Measured properties

Researchers measured Co (at interstitial positive muon, not at host nucleus; negative sign; dipolar and Lorentz fields subtracted, for mu+) and found that its hyperfine field is 6.2 kOe.